Experimental results

formula	density (measured) [g/cm³]
Si3N4 (ceramic, sintered)	3.21
(NH4)2S2O3 (C2/m)	1.64
Tl5Se3 (P4/n, Cr5B3 type)	9.26
Al2O3 (sapphire, 298 K)	3.99
MgAl2O4 (Fd-3m, spinel, specific gravity, for the ideal composition)	3.55
Ge (at STP)	5.323
ThTe3 (P21/m, ZrSe3 type, monoclinic, measured density)	7.4
Al6Si2O13 (293 K)	3.16
Zr (P63/mmc, hcp, theoretical density)	6.5
ZnSO4(H2O)7 (rhombic, 298 K)	1.96
Cr2O3 (theoretical (fully dense))	5.21
CuHgSBr (orthorhombic, calculated from X-ray cell, 295 K)	6.58
Ag15Pb6Sb21Bi18S72 (clino-oscarkempffite, monoclinic, calculated from X-ray cell)	6.04
Si (nominal value, 300 K)	2.3
CaBe2(PO4)2 (hurlbutite)	2.877
KAlSi3O8 (C2/m, high sanidine, 298 K)	2.552
Nb3SiTe6 (orthorhombic, calculated from X-ray cell)	6.991
Al2O3 (alpha, 298 K)	3.987
PbU2Se5 (orthorhombic, calculated from lattice parameters)	8.75
Fe3Al2(SiO4)3 (garnet, given as specific gravity)	4.2
BaMn8O16 (C2/m, hollandite)	4.95
In0.33La3GeS7 (hexagonal, calculated from X-ray cell)	4.604
ZnAl2(PO4)2(OH)2(H2O)3 (kleemanite, calculated from X-ray cell)	2.76
NH4NO3 (solid, 298 K)	1.73
NiAs3 (Im-3, skutterudite)	6.43
CuI (marshite)	5.68
AsI3 (hexagonal, 298 K)	4.73
KBr	2.8
Ba6Ga2SnSe11 (monoclinic, X-ray density)	5.221
Rh3Pb2Se2 (directly measured, not X-ray)	10.63
CoSiF6(H2O)6	2.11
MnIn2S3Se (Fd-3m, spinel)	4.73